Values from experiment

- Na0.12K1.55Mg0.67Al10.33O17 (β''-Al2O3): density (measured) 3.411 g/cm³
- SiO2 (amorphous, IR grade): density (measured) 2.203 g/cm³
- Cu3LuS3 (P-3, trigonal): density (measured) 6.47 g/cm³
- S (α, 333 K): density (measured) 2.0182 g/cm³
- AgCl (rocksalt): density (measured) 5.56 g/cm³
- Sm2O3 (approximate): density (measured) 7.43 g/cm³
- Sr0.995La0.005F2.005 (Fm-3m, fluorite, directly measured, not X-ray density): density (measured) 4.27 g/cm³
- Mg3Al2(SiO4)3 (Ia-3d, garnet, given as specific gravity): density (measured) 3.56 g/cm³
- K2Ti6O13 (298 K): density (measured) 3.3 g/cm³
- K2(UO2)2V2O8(H2O)2 (carnotite, listed as specific gravity): density (measured) 5 g/cm³
- NH4PO3 (monoclinic): density (measured) 2.21 g/cm³
- Hf (hcp, 293 K): density (measured) 13.29 g/cm³
- V (288 to 293 K): density (measured) 6.07 g/cm³
- B (near STP): density (measured) 2.46 g/cm³
- Cu10ZnGe2Fe4S16 (renierite, tetragonal, calculated from X-ray cell): density (measured) 4.414 g/cm³
- Sc2O3 (cubic): density (measured) 3.905 g/cm³
- Hg(SCN)2: density (measured) 3.71 g/cm³
- Pb4.32Sb3.68S8.68Cl2.32 (orthorhombic, calculated from X-ray cell): density (measured) 5.83 g/cm³
- In2Te3 (cubic, 298 K): density (measured) 5.75 g/cm³
- Ti (commercial purity): density (measured) 4.51 g/cm³
- BeAl2O4 (chrysoberyl, alexandrite, Cr-doped, given as specific gravity): density (measured) 3.74 g/cm³
- Mg2(CO3)(HBO3)(H2O)5 (P2/m, canavesite, measured specific gravity): density (measured) 1.8 g/cm³
- Zn (293 K): density (measured) 7.18 g/cm³
- FeSbS (P21/c, gudmundite, calculated from X-ray cell): density (measured) 6.91 g/cm³